formula, source, activation energy of diffusion [eV]
"Pb (polycrystal, lattice self-diffusion, for Pb)", lab-measured, 1.1145
Au (for Au), lab-measured, 1.85